Values from experiment

compound	linear thermal expansion coefficient (experimental) [10⁻⁶/K]
SiO2 (amorphous, silica glass, 293 to 1273 K)	0.5
U (orthorhombic)	13